Values from experiment

| composition | unit cell, measured |
|---|---|
| C2F (graphite fluoride (C2F)n, buckled sp3 carbon sheets) | a = 2.57 Å |
| KTeF5 | a = 4.74 Å, c = 11.29 Å |
| ErCo4B | a = 4.98 Å, c = 6.87 Å |
| Mg6Si4O10(OH)8 (chrysotile) | a = 5.34 Å, b = 9.2 Å, c = 14.65 Å |
| Ca10.042P5.952O26.1H2.292 (hydroxyapatite) | a = 9.41 Å, c = 6.89 Å |
| Sn (β tetragonal) | a = 5.83 Å |
| BaFe12O19 (M-type) | a = 5.89 Å, c = 23.19 Å |
| RbV2F6 (orthorhombic pyrochlore) | a = 7.25 Å, b = 7.46 Å, c = 10.19 Å |